[experimental] Na2CO3 (at 589 nm, monoclinic, middle principal value): refractive index = 1.537
[experimental] Ge0.25Se0.75 (amorphous, at 1500 nm): refractive index = 2.4